As measured, Y3Ga0.9In0.48Fe3.62O12 (Ia-3d, garnet, 293 K) is found to have a saturation magnetisation of 0.057 T. As measured, SrFe12O19 (M-type hexagonal ferrite, 293 K) is found to have a saturation magnetisation of 0.465 T. As measured, Y3Fe4.2Al0.8O12 (polycrystal, garnet, 298 K) is found to have a saturation magnetisation of 0.0704 T. Fe3B (tetragonal, 298 K) was studied experimentally, and its saturation magnetisation equals 1.62 T. As measured, Ni0.6Zn0.4Fe2O4 (spinel) is found to have a saturation magnetisation of 0.58 T. As measured, Fe (4 K) is found to have a saturation magnetisation of 2.193 T. As measured, Co88Nb6Ti6 (amorphous, film, sputtered, field annealed, 298 K) is found to have a saturation magnetisation of 1.1 T. Y0.9Gd1.5Yb0.6Fe4.5Al0.5O12 (film, garnet, LPE film on {111} garnet substrate, 298 K) was studied experimentally, and its saturation magnetisation equals 0.0186 T. As measured, Fe64Ta13O23 (film, bcc, as-deposited, oxygen-supersaturated) is found to have a saturation magnetisation of 1.3 T. As measured, La0.80Ca0.20MnO3 (orthorhombic) is found to have a saturation magnetisation of 0.7578 T. As measured, Y3Al1.35Fe3.65O12 (garnet) is found to have a saturation magnetisation of 0.0133 T. La0.2Sm0.6Lu1.6Ca0.6Ge0.6Fe4.4O12 (Ia-3d, film, garnet) was studied experimentally, and its saturation magnetisation equals 0.078 T. Fe79B15.5Si3.5C2 (amorphous) was studied experimentally, and its saturation magnetisation equals 1.61 T. CoFe2O4 was studied experimentally, and its saturation magnetisation equals 0.493 T. Fe (Im-3m, film, bcc, typical, obliquely evaporated recording film) was studied experimentally, and its saturation magnetisation equals 2.011 T. Fe (saturation flux density, commercial ingot 99.95 wt% Fe, 298 K) was studied experimentally, and its saturation magnetisation equals 2.14 T. As measured, Fe (Im-3m, bcc, 300 K) is found to have a saturation magnetisation of 2.148 T. Fe (saturation value at 0 K) was studied experimentally, and its saturation magnetisation equals 2.2 T. Fe7S8 (pyrrhotite, 298 K) was studied experimentally, and its saturation magnetisation equals 0.12 T. As measured, MnBi (P63/mmc, NiAs type, 290 K) is found to have a saturation magnetisation of 0.779 T. MgFe2O4 (spinel, 298 K) was studied experimentally, and its saturation magnetisation equals 0.138 T. As measured, Dy (P63/mmc, hcp, 0 K) is found to have a saturation magnetisation of 3.67 T. Co (hcp, 300 K) was studied experimentally, and its saturation magnetisation equals 1.722 T. Sr2FeMoO6 (orthorhombic) was studied experimentally, and its saturation magnetisation equals 0.25 T.